By experiment, one obtains for Li2CdGeS4 (orthorhombic) a band gap of 3.1 eV.
Measurements on InP (300 K) yield a band gap of 1.3 eV.
Measurements on SiC (6H) yield a band gap of 3.0 eV.
By experiment, one obtains for CuInSe2 (film, slightly In-rich, n-type) a band gap of 1.0 eV.
By experiment, one obtains for KCl (approximate) a band gap of 8.5 eV.
By experiment, one obtains for Si0.8Ge0.2 (film, epitaxial layer on Si(100)) a band gap of 1.0 eV.
By experiment, one obtains for CdSe (hexagonal (α), direct) a band gap of 1.7 eV.
Measurements on ZnS (extrapolated to 0 K, 0 K) yield a band gap of 3.9 eV.
Measurements on Si (Fd-3m, diamond, 300 K) yield a band gap of 1.1 eV.
By experiment, one obtains for Cu2O (direct, dipole-forbidden, exciton absorption series limit) a band gap of 2.2 eV.
Measurements on NaCl (approximate) yield a band gap of 8.5 eV.
Measurements on BeTe (indirect) yield a band gap of 2.8 eV.
By experiment, one obtains for Ga4B2O9 (powder, sol-gel synthesis) a band gap of 4.5 eV.
By experiment, one obtains for GaAs (zincblende, direct, 300 K) a band gap of 1.4 eV.
Measurements on ZnO (Al-doped) yield a band gap of 3.1 eV.
By experiment, one obtains for AgBiS2 (P-3m1, β, hexagonal) a band gap of 0.9 eV.